[measured] Al (Drude plasma energy): plasma energy = 15.1 eV
[measured] VSi2 (along c): plasma energy = 2.94 eV